Laboratory data

- Kr (Fm-3m, fcc, zero sound, 114 K): elastic constant C44 (lab-measured) 1.44 GPa
- PbF2 (cubic): elastic constant C44 (lab-measured) 24.52 GPa
- Th (Fm-3m, α, fcc, 240 K): elastic constant C44 (lab-measured) 46.63 GPa
- K2Pt(CN)4Br0.3(H2O)3 (zero sound, protonated, tetragonal, 90 K): elastic constant C44 (lab-measured) 7.5 GPa
- Si (Fd-3m, diamond, p-type, 160 ohm cm, 298 K): elastic constant C44 (lab-measured) 79 GPa
- AgCl (160 K): elastic constant C44 (lab-measured) 6.56 GPa
- Ti (hexagonal): elastic constant C44 (lab-measured) 46 GPa
- Ni (298 K): elastic constant C44 (lab-measured) 123.5 GPa